Laboratory data

Ni0.61Pt0.39 (disordered solid solution, approximate) by measurement -> Curie temperature 0 °C
FeCo (Permendur, nominal 50% Co) by measurement -> Curie temperature 980 °C
Y3Fe5O12 (garnet) by measurement -> Curie temperature 289 °C
Ni (99% purity) by measurement -> Curie temperature 358 °C
Fe0.76N0.24 (ε, approximate composition, maximum versus N content) by measurement -> Curie temperature 294 °C
Ni0.3Zn0.7Fe2O4 (ceramic, spinel) by measurement -> Curie temperature 130 °C
Co38Ni30.4Fe7.6B18Si6 (amorphous) by measurement -> Curie temperature 319 °C
Ni0.959Zn0.041 by measurement -> Curie temperature 300 °C
Fe0.879Si0.121 (6.5 wt% Si) by measurement -> Curie temperature 700 °C
CrO2 (P42/mnm, rutile, approximate) by measurement -> Curie temperature 120 °C
Ni0.6Zn0.4Fe2O4 (spinel) by measurement -> Curie temperature 360 °C
Co (99% Co) by measurement -> Curie temperature 1120 °C